The bandgap in thallium monoselenide amounts to 0.74 eV.

What is the bandgap of CsCdCeSe₃? It is 2.4 eV.